{"formula": "KOH", "source": "experimental", "formation enthalpy [kcal/mol]": -101.6}
{"formula": "H3PO2", "source": "experimental", "formation enthalpy [kcal/mol]": -140}
{"formula": "La2O3 (298 K)", "source": "experimental", "formation enthalpy [kcal/mol]": -428.5}
{"formula": "Ta3Si (298 K)", "source": "experimental", "formation enthalpy [kcal/mol]": -36.9}
{"formula": "Mg5Al2Si3O10(OH)8 (7-Å clinochlore, 298 K)", "source": "experimental", "formation enthalpy [kcal/mol]": -2113.2}
{"formula": "Ni2Si (listed as formation energy, 298 K)", "source": "experimental", "formation enthalpy [kcal/mol]": -33.5}
{"formula": "Nd2O3 (hexagonal, 298 K)", "source": "experimental", "formation enthalpy [kcal/mol]": -432.1}
{"formula": "GaF3 (298 K)", "source": "experimental", "formation enthalpy [kcal/mol]": -278}
{"formula": "LaOCl (298 K)", "source": "experimental", "formation enthalpy [kcal/mol]": -243.9}
{"formula": "TiAs (298 K)", "source": "experimental", "formation enthalpy [kcal/mol]": -35.8}
{"formula": "BeF2 (A, 298 K)", "source": "experimental", "formation enthalpy [kcal/mol]": -245.4}
{"formula": "VC0.88 (Fm-3m, NaCl type)", "source": "experimental", "formation enthalpy [kcal/mol]": -24.1}
{"formula": "Fe(OH)3 (precipitated solid, 291 K)", "source": "experimental", "formation enthalpy [kcal/mol]": -197.3}
{"formula": "CaTiSiO5 (298 K)", "source": "experimental", "formation enthalpy [kcal/mol]": -613.6}
{"formula": "ZrN (NaCl type)", "source": "experimental", "formation enthalpy [kcal/mol]": -82.2}
{"formula": "Na3HP2O7", "source": "experimental", "formation enthalpy [kcal/mol]": -711}
{"formula": "Ca2SiO4 (Ca-olivine)", "source": "experimental", "formation enthalpy [kcal/mol]": -554}
{"formula": "CuP2 (298 K)", "source": "experimental", "formation enthalpy [kcal/mol]": -29}
{"formula": "As (γ, yellow, cubic, 298 K)", "source": "experimental", "formation enthalpy [kcal/mol]": 3.5}
{"formula": "CrN (298 K)", "source": "experimental", "formation enthalpy [kcal/mol]": -28.2}
{"formula": "RhO", "source": "experimental", "formation enthalpy [kcal/mol]": -25}
{"formula": "NH4NO2 (solid, 298 K)", "source": "experimental", "formation enthalpy [kcal/mol]": -61.3}
{"formula": "AgI (iodargyrite, 298 K)", "source": "experimental", "formation enthalpy [kcal/mol]": -14.91}
{"formula": "NbC (Fm-3m, NaCl type, 298 K)", "source": "experimental", "formation enthalpy [kcal/mol]": -33.6}